Values from experiment

NaCl (fcc, extrapolated from room temperature to static limit, zero-point motion removed, 0 K) | experimental | unit cell a = 5.58 Å
Sc2(WO4)3 | experimental | unit cell a = 9.596 Å, b = 13.33 Å, c = 9.512 Å